Ho (hexagonal, 298 K) was studied experimentally, and its elastic constant C13 equals 21 GPa.

As measured, SiO2 (α-quartz, 298 K) is found to have an elastic constant C13 of 11.91 GPa.